Values from experiment

Experiment gives Fe a melting point of 1800 K. Experiment gives Fe0.947O a melting point of 1650 K.